Values from experiment

compound	standard entropy (measured) [J/(mol K)]
AgBr (298 K)	107
K2O (298 K)	96.3
TiB (298 K)	30
Tl2O3 (298 K)	137.24
GaSb (F-43m, zincblende, 298 K)	76.1
NiO (298 K)	38.58
Ti5Si3 (hexagonal, 298 K)	218
CaBr2 (298 K)	130
SrH2 (orthorhombic, 298 K)	54
C	6
Mg2Si (cubic, 298 K)	82
CuCl2 (298.15 K)	108.2
YCl3 (monoclinic)	138
NiCl2(H2O)2	175.73
B4C (R-3m, trigonal, 298 K)	27.1
AlCl3 (monoclinic, 298 K)	109.3
ZrW2O8 (P213, α, 298.15 K)	257.96
Pb3O2(SO4) (298 K)	294.24
LaNi2 (298.15 K)	121.95
CaSnO3 (298 K)	83.7
CsIO3 (cubic)	167
Al (298.15 K)	28.3
B	5.83
MgCO3 (magnesite, 298 K)	65.09